Laboratory data

By experiment, one obtains for Zn2Cu(AsO4)2 (stranskiite, printed as specific gravity) a density of 5.23 g/cm³.
Measurements on Ca2Fe2O5 (Pnma, X-ray density) yield a density of 4.026 g/cm³.
By experiment, one obtains for Cu (polycrystal, electrodeposited, pyrophosphate bath) a density of 8.926 g/cm³.
By experiment, one obtains for KAl3Si3O10(OH)2 (muscovite, specific gravity) a density of 2.9 g/cm³.
By experiment, one obtains for NiAs (niccolite, 273 K) a density of 7.57 g/cm³.
By experiment, one obtains for Nb3B4 a density of 7.3 g/cm³.
Measurements on W (bcc, wire) yield a density of 19.3 g/cm³.
Measurements on C (polycrystal, graphite, pyrolytic graphite, highly oriented, processed below 2500 C) yield a density of 2.212 g/cm³.